compound	saturation moment per atom (measured) [μB]
Pd2MnGe (Heusler)	0.8
Li0.5Fe2.5O4 (inverse spinel, 0 K)	0.37
La4Ba2Cu2O10 (P4/mbm, La 422-phase, tetragonal P4/mbm, per Cu atom)	0.95
CdCr2Se4 (spinel)	0.8
Pd3Fe (Pm-3m, polycrystal, Cu3Au type, atomically ordered, extrapolated to 0 K, 0 K)	1.1
NdCuAl (Fe2P type, printed per rare-earth atom)	0.6
AlDyNi (P-62m, polycrystal, Fe2P type, 4 K)	2
Zn0.95Ti0.05O (film, PLD film on r-sapphire)	0.013